Experimental results

NaNO3 (R-3c, soda niter, 298.15 K) | measured | standard entropy 27.85 cal/(mol K)
U3Ge5 (298 K) | measured | standard entropy 84.1 cal/(mol K)
Au (298.16 K) | measured | standard entropy 11.318 cal/(mol K)
TiO2 (P42/mnm, rutile, 298.15 K) | measured | standard entropy 12.04 cal/(mol K)
Ca3N2 (298 K) | measured | standard entropy 25.4 cal/(mol K)
GdCl3 (298.15 K) | measured | standard entropy 36.19 cal/(mol K)
MnTe2 (298.15 K) | measured | standard entropy 34.66 cal/(mol K)
SiO2 (cristobalite, 298.15 K) | measured | standard entropy 10.298 cal/(mol K)
Sc2S3 (298 K) | measured | standard entropy 29.5 cal/(mol K)
BaMoO3 (298 K) | measured | standard entropy 33.7 cal/(mol K)
Pb2SO5 (298 K) | measured | standard entropy 49.4 cal/(mol K)
SiO2 (cristobalite, 298 K) | measured | standard entropy 10.1 cal/(mol K)
InSb (298 K) | measured | standard entropy 20.95 cal/(mol K)
Se (grey, 298 K) | measured | standard entropy 10.1 cal/(mol K)
ZnCl2 (298 K) | measured | standard entropy 26.6 cal/(mol K)
LiCl (298.16 K) | measured | standard entropy 14.17 cal/(mol K)
Ce (298.15 K) | measured | standard entropy 16.68 cal/(mol K)
Se (gray, 298 K) | measured | standard entropy 10.14 cal/(mol K)
NbOCl3 (298 K) | measured | standard entropy 34 cal/(mol K)
KCl (298 K) | measured | standard entropy 19.9 cal/(mol K)
MnSO4 (298 K) | measured | standard entropy 26.8 cal/(mol K)
Cu (298 K) | measured | standard entropy 8 cal/(mol K)
Mg2Sn (298 K) | measured | standard entropy 24.25 cal/(mol K)
CaSO4(H2O)2 (gypsum, 298 K) | measured | standard entropy 46.4 cal/(mol K)